Values from experiment

[experimental] Ti (chosen to fit specific heat at 100-300 K, calorimetric, 100 to 300 K): Debye temperature = 350 K
[experimental] Cu (from general Cv-T curve, calorimetric): Debye temperature = 313 K
[experimental] NaCl (mean value fitted over temperature range, calorimetric, 25 to 664 K): Debye temperature = 281 K
[experimental] Na (average over temperature range, calorimetric): Debye temperature = 160 K